Table 3. Forbidden gap of some solids
Material	E_g (eV)
Os2Si3	2.3
OsV3	0